Measured properties

Task: give the experimental result for Cu (Fm-3m, fcc, for H).
Answer: activation energy of diffusion 41 kJ/mol

Task: give the experimental result for Au (for Ge, 1010 to 1287 K).
Answer: activation energy of diffusion 145 kJ/mol

Task: give the experimental result for Ni0.77Al0.23 (ordered Ni3Al, interdiffusion, Boltzmann-Matano, for Al).
Answer: activation energy of diffusion 277 kJ/mol

Q: What activation energy of diffusion has been measured for Mo (for H, 770 to 1170 K)?
A: 11 kJ/mol.